Reported measurements

By experiment, one obtains for SiC (P63mc, ceramic, 6H, 1273 K) a unit cell of a = 3.095 Å, c = 15.179 Å.

Measurements on AgAl11O17 (P63/mmc, β-alumina) yield a unit cell of c = 22.513 Å.

By experiment, one obtains for BiPd (orthorhombic) a unit cell of a = 7.203 Å, b = 8.707 Å, c = 10.662 Å.

By experiment, one obtains for K0.68Na0.32AlSiO4 (trikalsilite, hexagonal, composition approximate, about 30 wt% NaAlSiO4) a unit cell of a = 15.4 Å, c = 8.6 Å.